| composition | unit cell, experimental |
|---|---|
| SnNbS3 (orthorhombic) | c = 11.76 Å |
| AgPbBiTe3 (cubic) | a = 6.306 Å |
| RbLaTa2O7 (P4/mmm, powder, tetragonal layered perovskite) | a = 3.881 Å, c = 11.121 Å |
| Nd(Ti0.5Mo0.5)O4 (I41/a, scheelite) | a = 5.201 Å, c = 11.457 Å |
| Li2O (Fm-3m, antifluorite) | a = 4.628 Å |
| Ca10(PO4)6(OH)2 (P63/m, apatite) | a = 9.412 Å, c = 6.878 Å |
| Be(OH)2 (behoite (β)) | a = 4.64 Å, b = 7.05 Å, c = 4.55 Å |
| Cu6Zn3As4S12 (hexagonal) | a = 13.44 Å, c = 9.17 Å |
| Mg3Tb (Fm-3m, BiF3 type) | a = 7.296 Å |
| Mo3Si | a = 4.89 Å |
| CsFeF3 (hexagonal perovskite type) | a = 6.158 Å, c = 14.855 Å |
| KNbS2 (P63/mmc) | a = 3.345 Å, c = 16.22 Å |
| Na0.88Mo6O17 (powder) | a = 9.565 Å, b = 5.525 Å, c = 12.978 Å |
| Fe17Gd2 (R-3m, powder, Th2Zn17 type) | a = 8.516 Å, c = 12.416 Å |
| CuGa0.25In0.75Se2 (F-43m, film, sphalerite, cubic sphalerite subcell, spray pyrolysis) | a = 5.76 Å |
| Li2Ga2GeS6 (orthorhombic) | c = 6.84 Å |